| compound | hyperfine field [T], lab-measured |
|---|---|
| KFeF3 (powder, for Fe, 4.2 K) | 18.19 |
| Fe4N (film, γ', sextet of relative intensity 2; nitrided layer on cast steel, for Fe, 298 K) | 21.5 |
| FeOOH (powder, goethite, in airborne particles, for Fe, 298 K) | 38.1 |
| Fe3O4 (Fd-3m, powder, magnetite, spinel, octahedral B site, Fe2+ and Fe3+; steam generator corrosion product, sample L789, for Fe) | 46 |
| Fe (dilute Ru impurity in Fe, approximate value, for Ru) | 50 |
| GeV4S8 (lowest-field of three V sites, for V, 1.4 K) | 1.9 |
| Fe2O3 (R-3c, powder, hematite, mixed with ZnO, heated 490 C for 2 h, for Fe, 298 K) | 51.46 |
| Zn0.3Fe2.7O4 (powder, spinel, tetrahedral A site, fine co-precipitated powder, for Fe, 298 K) | 47.5 |